Band gap
- CsYSiS₄: 3.8 eV
- Cs₂PdBr₆: 1.6 eV